Laboratory data

(NH4)2S2O8 (at 589 nm, least principal value) | experimental | refractive index 1.498
Ba2NaNb5O15 (Cmm2, at 457.9 nm, orthorhombic tungsten bronze, greatest principal value, 303 K) | experimental | refractive index 2.4284
SrS2O6(H2O)4 (at 579 nm, rhombohedral, in the basal plane) | experimental | refractive index 1.5297
Ca2MgSi2O7 (at 589 nm, åkermanite, along c) | experimental | refractive index 1.64
BaSO4 (at 589 nm, barite) | experimental | refractive index 1.65
Al2(SO4)3(H2O)18 (at 589 nm, alunogen, greatest principal value) | experimental | refractive index 1.478
Cs2Cu(SO4)2(H2O)6 (at 656 nm, middle principal value) | experimental | refractive index 1.5036
Mn9(SiO4)4(OH)2 (at 589 nm, jerrygibbsite, natural, about 13% of Mn replaced by Zn, Mg, Ca, Fe, greatest principal value) | experimental | refractive index 1.789
PbCrO4 (P21/c, at 671 nm, crocoite, least principal value) | experimental | refractive index 2.29
InAs0.4P0.6 (at 5000 nm) | experimental | refractive index 3.2
(Bi2O3)(UO3)2(H2O)3 (at 589 nm, uranosphaerite, least principal value) | experimental | refractive index 1.955
K3Th(NO3)7 (at 589 nm, least principal value) | experimental | refractive index 1.577
PbCO3 (Pnma, at 512.9 nm, cerussite, middle principal value) | experimental | refractive index 2.0918
SeCl4 (at 589 nm, 298 K) | experimental | refractive index 1.807
BaB2O4 (at 500 nm, β, along c, 298 K) | experimental | refractive index 1.5555
ZnS (at 600 nm, uniaxial crystal, along c) | experimental | refractive index 2.368
Al (at 550 nm, bulk metal) | experimental | refractive index 0.76
SiO2 (at 589 nm, tridymite) | experimental | refractive index 1.469
KFe(SO4)2 (at 589 nm, greatest principal value) | experimental | refractive index 1.698
CsTm(SO4)2(H2O)4 (P21/c, at 665 nm, middle principal value) | experimental | refractive index 1.544
PbS (Fm-3m, at 6000 nm, NaCl-type) | experimental | refractive index 4.19
Pb2ScTaO6 (at 590 nm, perovskite) | experimental | refractive index 2.489
CaSO4 (Cmcm, at 589 nm, anhydrite, greatest principal value) | experimental | refractive index 1.613
Na7Al5Si7O24(CO3)(H2O)3 (P63mc, at 589 nm, cancrisilite, in the basal plane) | experimental | refractive index 1.509